Laboratory data

## InP (6.5e+16 carriers per cm³, n-type, undoped, solution-grown, partially compensated, Hall, 300 K)
Measured results
electron mobility: 2150 cm²/(V s)

## AlP (F-43m, zincblende, low resistivity, 298 K)
Measured results
electron mobility: 80 cm²/(V s)

## SnO2 (film, 1.6e+21 carriers per cm³, F-doped, degenerate, spray-deposited)
Measured results
electron mobility: 21 cm²/(V s)

## ZnO (film, 4e+17 carriers per cm³, n-type, MOCVD on sapphire, 298 K)
Measured results
electron mobility: 24 cm²/(V s)

## InP (film, 2e+16 carriers per cm³, n-type epilayer grown by CBE, Hall)
Measured results
electron mobility: 2614 cm²/(V s)

## Ga2O3 (C2/m, film, 8e+19 carriers per cm³, β, Si-doped, homoepitaxial (010) MOCVD, Hall, 300 K)
Measured results
electron mobility: 13 cm²/(V s)

## Ga2O3 (C2/m, 8.9e+17 carriers per cm³, β, optical mobility from plasma broadening, taking m*=0.28; n-type, unintentionally doped, along c*)
Measured results
electron mobility: 37 cm²/(V s)

## MgO
Measured results
electron mobility: 10 cm²/(V s)

## InP (film, 1e+14 carriers per cm³, undoped epitaxial layer, 4000 G, Hall, 77 K)
Measured results
electron mobility: 150000 cm²/(V s)

## In2O3 (film, 4e+19 carriers per cm³, oxygen-deficient InxOy, undoped, spray-deposited)
Measured results
electron mobility: 30 cm²/(V s)

## SiC (F-43m, film, 1e+16 carriers per cm³, 3C, n-type, undoped, on Si, Hall)
Measured results
electron mobility: 800 cm²/(V s)

## Ge0.07Ga0.93N (film, 1.3e+18 carriers per cm³, n-type, sputtered at 400 °C, nominal composition)
Measured results
electron mobility: 7 cm²/(V s)